## Al2O3 (ceramic, 99.1-99.6% pure, density 3.90-3.95 g/cm3)
Experimental results
Young's modulus: 380 GPa

## C (diamond, indenter tip)
Experimental results
Young's modulus: 1140 GPa

## Si (film, polysilicon, 3 um thick, MUMPS process)
Experimental results
Young's modulus: 169 GPa

## Cr3C2 (orthorhombic)
Experimental results
Young's modulus: 400 GPa

## Al84La6Ni10 (amorphous)
Experimental results
Young's modulus: 84 GPa

## Be (high-purity block)
Experimental results
Young's modulus: 314 GPa

## Cu (fcc, minimum over crystal directions)
Experimental results
Young's modulus: 66.7 GPa

## Ni (Fm-3m, fcc, along [110])
Experimental results
Young's modulus: 215 GPa

## Au (film, evaporated)
Experimental results
Young's modulus: 80 GPa

## C (graphite, approximate value, in the basal plane)
Experimental results
Young's modulus: 1000 GPa

## MgO (Kodak Irtran 5)
Experimental results
Young's modulus: 332 GPa

## WC (298 K)
Experimental results
Young's modulus: 720 GPa

## AgBr
Experimental results
Young's modulus: 24.7 GPa

## Zr (P63/mmc, hcp, textured rod samples, along c, 273 K)
Experimental results
Young's modulus: 126.09 GPa

## Ru (hcp)
Experimental results
Young's modulus: 432 GPa

## Cr2O3 (bulk oxide)
Experimental results
Young's modulus: 283 GPa

## Pd (along [110])
Experimental results
Young's modulus: 129 GPa

## Ta (Im-3m, bcc)
Experimental results
Young's modulus: 187 GPa

## Al6Si2O13 (ceramic, mullite, approximate, whisker-free matrix)
Experimental results
Young's modulus: 220 GPa

## SrF2 (polycrystal, cubic, isotropic average from single-crystal data, 293 K)
Experimental results
Young's modulus: 90 GPa

## Ag
Experimental results
Young's modulus: 79 GPa

## Si3N4 (polycrystal)
Experimental results
Young's modulus: 324 GPa

## V (373 K)
Experimental results
Young's modulus: 127 GPa

## CoFe2O4
Experimental results
Young's modulus: 141.6 GPa